Experimental results

LiH (Fm-3m, rock-salt, 298 K) | lab-measured | formation enthalpy -90.8 kJ/mol
Ti0.45Al0.55 (from fcc Al and alpha-Ti) | lab-measured | formation enthalpy -37.4 kJ/mol
NbBr5 (298 K) | lab-measured | formation enthalpy -556.05 kJ/mol
InCl (298 K) | lab-measured | formation enthalpy -200.8 kJ/mol
Ag2Se (orthorhombic, 298 K) | lab-measured | formation enthalpy -44 kJ/mol
CeO2 (298 K) | lab-measured | formation enthalpy -1089 kJ/mol
MgSiO3 (garnet, 298 K) | lab-measured | formation enthalpy -1513 kJ/mol
AgCd3 (298 K) | lab-measured | formation enthalpy -20.6 kJ/mol
In2Te3 (β) | lab-measured | formation enthalpy -199 kJ/mol
Cr2O3 (298 K) | lab-measured | formation enthalpy -1120 kJ/mol
Al3U | lab-measured | formation enthalpy -114.3 kJ/mol
TiO2 (rutile, 298 K) | lab-measured | formation enthalpy -944 kJ/mol
Mn3C (298 K) | lab-measured | formation enthalpy -15 kJ/mol
Eu3O4 (298 K) | lab-measured | formation enthalpy -2272 kJ/mol
NaHS (298.15 K) | lab-measured | formation enthalpy -238.9 kJ/mol
BeSO4(H2O)4 (298 K) | lab-measured | formation enthalpy -2417.9 kJ/mol
CdI2 (298 K) | lab-measured | formation enthalpy -203 kJ/mol
TiAl (γ, 300 K) | lab-measured | formation enthalpy -75.32 kJ/mol
CaSe (cubic, 298 K) | lab-measured | formation enthalpy -368.2 kJ/mol
LiF (298 K) | lab-measured | formation enthalpy -610 kJ/mol
MoO2 (monoclinic, 298 K) | lab-measured | formation enthalpy -587.9 kJ/mol
NaI (298 K) | lab-measured | formation enthalpy -287.8 kJ/mol
FeI2(NH3)2 (298 K) | lab-measured | formation enthalpy -385.3 kJ/mol
CoF2 (298 K) | lab-measured | formation enthalpy -692 kJ/mol